## HgSe
Experimental results
gap (negative if inverted): -0.2 eV

## HgTe (298 K)
Experimental results
gap (negative if inverted): -0.146 eV

## Cd3As2 (bulk, inverted band structure)
Experimental results
gap (negative if inverted): -0.19 eV

## HgTe (F-43m, zinc blende, 4.2 K)
Experimental results
gap (negative if inverted): -0.303 eV

## HgTe (unstrained, approximate, Γ6 minus Γ8)
Experimental results
gap (negative if inverted): -0.3 eV

## HgTe (Γ6-Γ8 separation, from Kane-model fit to intrinsic sample data)
Experimental results
gap (negative if inverted): -0.19 eV

## HgTe (F-43m, zincblende, semimetal, 300 K)
Experimental results
gap (negative if inverted): -0.14 eV

## SnTe (E(L6-) minus E(L6+), inverted relative to PbTe)
Experimental results
gap (negative if inverted): -0.3 eV

## HgTe (Γ6 below Γ8, inverted)
Experimental results
gap (negative if inverted): -0.3 eV